Experimental results

FeAl2O4 (spinel, centre shift vs Fe, tetrahedral Fe2+, for Fe, 298 K) | measured | isomer shift 0.91 mm/s
Fe2O3 (α, against Cr(Co) source at 300 K, for Fe, 300 K) | measured | isomer shift 0.51 mm/s
Fe2.875Cr0.125Al0.5Si0.5 (relative to alpha-Fe; Fe with 3 Fe nearest neighbours, for Fe, 298 K) | measured | isomer shift 0.178 mm/s
Cu2Fe0.9Zn0.1SnS4 (stannite, against SnO2; tetrahedral Sn4+, for Sn, 298 K) | measured | isomer shift 1.45 mm/s
FeWO4 (Fe2+ doublet, relative to Rh matrix, for Fe, 77 K) | measured | isomer shift 1.12 mm/s
SbI3 (relative to SnO2 (or CaSnO3) source, source also at 80 K, for Sb, 80 K) | measured | isomer shift -15.9 mm/s
IBr (relative to ZnTe, 129I centre shift, for I) | measured | isomer shift 1.23 mm/s
Ni0.53Fe2.43O4 (spinel, against Fe metal; unresolved sextet of tetrahedral and octahedral Fe3+ with some Fe2+, for Fe, 87 K) | measured | isomer shift 0.27 mm/s